Laboratory data

Fe90Zr10 (amorphous, for Fe-Fe) by measurement -> bond length 2.4 Å
CaSe (Fm-3m, NaCl type (B1), for Ca-Se) by measurement -> bond length 3 Å
ZnF2 (P42/mnm, rutile, two equal bonds of MX6 octahedron, for Zn-F) by measurement -> bond length 2 Å
KH2PO4 (Fdd2, orthorhombic ferroelectric, oxygen without close hydrogen, for P-O, 77 K) by measurement -> bond length 1.5 Å